Reported measurements

formula, source, static permittivity
BaTiO3 (ceramic), measured, 2000
In2Te3 (α), measured, 16
"ZnO (P63mc, wurtzite, along c)", measured, 10.3
"La0.7Sr0.3Al0.7Ti0.3O3 (ceramic, at 9.9 GHz)", measured, 28.9
"PbTe (low temperature, approximate)", measured, 1300
"BaTi2O5 (ceramic, at 10 GHz)", measured, 42
Sr3MgTa2O9 (perovskite), measured, 21
"BaTiO3 (ceramic, at 1 kHz, pressed and sintered, multimodal powder)", measured, 1872
"KCl (Fm-3m, NaCl structure, 500 Hz to 20 MHz, 300 K)", measured, 4.86
"KTa0.6Nb0.4O3 (film, at 30 GHz, 300 nm film on LaAlO3)", measured, 1182
"Nd2BaZn0.85Cu0.15O5 (ceramic, at 2 GHz)", measured, 22.1
"CdS (P63mc, wurtzite, clamped, in the basal plane)", measured, 9.02
MgSiO3 (clinoenstatite), measured, 6
"BeO (ceramic, at 10 GHz, 97% dense)", measured, 6.93
Mg2TiO4 (ceramic), measured, 14
"Pb(Zr0.53Ti0.47)O3 (film, clamped eps33, sputtered single-crystal film on MgO)", measured, 200
"Be3Al2Si6O18 (beryl, static, along c)", measured, 6.05
"Ba0.80Pb0.08Ca0.12TiO3 (ceramic, poled piezoelectric ceramic, eps33 along poling axis)", measured, 600
"KH2PO4 (at 9.4 GHz, along c, 298 K)", measured, 19.7
"Ca2GdNbO6 (ceramic, microwave frequency)", measured, 26
"AlN (ceramic, at MHz frequency)", measured, 8.9
Ta2O5 (gate dielectric), measured, 22
"K2SO4 (orthorhombic, static (infinite wavelength), along a)", measured, 6.09
"BaAl2Si2O8 (ceramic, at microwave frequency)", measured, 6.36
Ba0.94Bi0.0402Mg0.0198Nb0.0402Ti0.94O3 (ceramic), measured, 1750
"SiO2 (amorphous, at 10 GHz, 293 K)", measured, 3.82
"Ba0.5Sr0.5TiO3 (film, perovskite, rf-sputtered film deposited at 450 C, 50% O2/(Ar+O2))", measured, 375
"Ag3AsS3 (proustite, unclamped, at 20 MHz, along a, 298 K)", measured, 16.5
"Ho2BaZnO5 (ceramic, at 9.8 GHz)", measured, 17.2
"Ba3ZnNb2O9 (ceramic, microwave frequency, annealed in nitrogen)", measured, 41
"Li2(Mg0.95Zn0.05)3TiO6 (ceramic, microwave frequency)", measured, 14.6
"Pb0.5Ca0.5Zr0.95Ti0.05O3 (ceramic, at 4 GHz)", measured, 72